Values from experiment

| compound | Pockels coefficient [pm/V], measured |
|---|---|
| NH4H2PO4 (r63, unclamped, 546-633 nm) | -8.5 |
| CdGa2S4 (at 500 nm, r13) | 0.37 |